Measured properties

## InSb (at 826.6 nm)
Experimental results
extinction coefficient: 0.64

## Ni (film, at 2.164 nm)
Experimental results
extinction coefficient: 0.00061

## Au (at 1937.5 nm)
Experimental results
extinction coefficient: 13

## SiO0.71N0.27 (film, at 248 nm)
Experimental results
extinction coefficient: 0.53

## Pt (film, at 640 nm)
Experimental results
extinction coefficient: 3.5

## Ag (at 1000 nm)
Experimental results
extinction coefficient: 6.8

## Ni (film, at 2500 nm, indicative, varies with preparation)
Experimental results
extinction coefficient: 9.7

## Ti (at 1090 nm, 293 K)
Experimental results
extinction coefficient: 4

## Pb (at 650 nm)
Experimental results
extinction coefficient: 3.7

## Ta (at 632.8 nm)
Experimental results
extinction coefficient: 2.6

## Co (at 10600 nm, 298 K)
Experimental results
extinction coefficient: 31

## TaSi2 (P6222, at 619.9 nm, C40, along c)
Experimental results
extinction coefficient: 2.4